Al₂Y has no band gap: it is a metal. B₄Ru₄Y is metallic, so its band gap is 0 eV. YS is metallic, so its band gap is 0 eV. YRu₂B₂C has no band gap: it is a metal.